Measured properties

formula & method & Schottky barrier for electrons [eV] \\
\hline
Si (n-type, amorphous alloy contact, as-sputtered, with Nb47Ni53) & experiment & 0.51 \\
Si ((111) face, n-type, with Mo) & experiment & 0.68 \\
SiC (F-43m, film, 3C, n-type CVD epilayer, chemically etched, with Au) & experiment & 1.11 \\
Si (n-type, with Pt) & experiment & 0.87 \\
Ge (n-type, with Pt) & experiment & 0.58 \\
GaAs (film, 1e+16 carriers per cm³, MOCVD-grown GaAs, metal deposited in UHV, with Zr) & experiment & 0.77 \\
Si ((111) face, n-type, other interface orientation than the high-barrier one, approximate, with NiSi2) & experiment & 0.65 \\
Si (1e+16 carriers per cm³, n-type, approximate value, with Au) & experiment & 0.8 \\
SiC (4H, deposited graphene contact, no buffer layer, with C) & experiment & 0.85 \\
GaAs (film, 1e+16 carriers per cm³, MOCVD-grown GaAs, metal deposited in UHV, with Bi) & experiment & 0.88 \\
InP (n-type, with Ag, 300 K) & experiment & 0.52 \\
ZnS (n-type, with Pd, 300 K) & experiment & 1.87 \\
SiC (n-type, highest reported value, with Cu, 300 K) & experiment & 1.3 \\
SiC (P63mc, 6H, n-type, CVD tungsten, annealed at 800 C for 2 h, with W, 298 K) & experiment & 0.79 \\
Si (n-type Si, C54 TiSi2 contact, with TiSi2) & experiment & 0.6 \\
Si (n-type Si, with Pt2Si) & experiment & 0.85 \\
ZnO ((0001) face, remote oxygen plasma cleaned, ideality factor 1.3, with Pd) & experiment & 0.53 \\
SiO2 (amorphous, film, photoelectric threshold, metal into oxide, with Mo, 300 K) & experiment & 3.4 \\
Si (chemically prepared surface, with Au, 298 K) & experiment & 0.78 \\
Si (lightly doped n-type, with Pd) & experiment & 0.7 \\
Si ((100) face, collector diode of spin-valve transistor, with Cu, 290 K) & experiment & 0.61 \\
CdSe (n-type, with Al) & experiment & 0.36 \\
SiC (n-type; average where reported values spread, with Cr, 300 K) & experiment & 1.2 \\
Si ((100) face, SOI layer, ideality factor 1.02, with Pt) & experiment & 0.88 \\